Measured properties

PbTe (film, evaporated film) by measurement -> refractive index 5.1
InAs (F-43m, at 206.6 nm, zincblende) by measurement -> refractive index 1.4
(NH4)2Mg(SO4)2(H2O)6 (at 656 nm, least principal value) by measurement -> refractive index 1.5
Ge (in the infrared, rounded) by measurement -> refractive index 4
SiO2 (amorphous, at 632.8 nm, 298 K) by measurement -> refractive index 1.5
K2Cu(SO4)2(H2O)6 (at 589 nm, Tutton's salt, least principal value) by measurement -> refractive index 1.5
Mn (at 254 nm) by measurement -> refractive index 0.83
NaAlSi2O6(H2O) (at 589 nm, analcime, cubic) by measurement -> refractive index 1.5
SiO2 (amorphous, at 405 nm, synthetic fused silica, HPFS 7980) by measurement -> refractive index 1.5
TiO2 (at 589 nm, anatase, along c) by measurement -> refractive index 2.5
Ca5(PO4)3F (P63/m, at 589 nm, fluorapatite, along c) by measurement -> refractive index 1.6
NaCl (at 589.3 nm, rock salt, 293 K) by measurement -> refractive index 1.5